As measured, Th (Fm-3m, fcc, 293 K) is found to have a unit cell of a = 5.076 Å. As measured, Pr2Fe23B3 (metastable cubic phase) is found to have a unit cell of a = 14.18 Å.